Values from experiment

- Sr2SnS5 (orthorhombic): density (measured) 4 g/cm³